Laboratory data

compound	Poisson's ratio (lab-measured)
Ho	0.237
Si3N4 (ceramic, hot-pressed, typical value)	0.28
LiAlSi2O6 (spodumene, isotropic Voigt-Reuss-Hill average from single-crystal elastic constants)	0.26
ZnS (polycrystal, cubic, CVD, hot isostatically pressed, multispectral grade)	0.28
KF (Fm-3m)	0.28
Si ((111) face)	0.22
Cs	0.3
MgF2 (298 K)	0.28
Fe0.978V0.022 (minor C, Si, Mn, 0.27% Ni impurities, 298 K)	0.34
Pt (Fm-3m, fcc (A1))	0.397
Si3N4 (amorphous, film, PECVD, mixed frequency, from long and square membranes)	0.235
CeO2 (cubic)	0.311
CaF2 (polycrystal, Hill average computed from single-crystal elastic constants, 298 K)	0.283
Al2O3 (ceramic, typical sintered body)	0.25
Si3N4 (ceramic, hot isostatically pressed, mean over range, 300 to 1260 K)	0.27
AgCl (rocksalt)	0.41
MgAl2O4 (spinel)	0.266
SrO (Fm-3m, rock salt, from stiffness constants, along [100])	0.21
Al2O3 (approximate value, 298 K)	0.26
AlN (ceramic, average over several tests)	0.24
Fe (α, -S12/S11, from single-crystal elastic constants, along [100], 298 K)	0.36
Al (polycrystal, cast, pure)	0.36
SiC (β)	0.19
TiO2 (P42/mnm, ceramic, rutile, fully dense sintered)	0.27
Al (Voigt average of measured single-crystal constants, extrapolated to 0 K, 0 K)	0.332
SiC (ceramic, dense ceramic)	0.17
Cu0.7Zn0.3 (298 K)	0.374
LiAlSiO4 (β, from measured elastic constants, load and transverse strain both in basal plane, in the basal plane)	0.14
BaF2	0.31
Pb (isotropic)	0.44
Mo (bcc, 293 K)	0.321
Cu (fcc)	0.348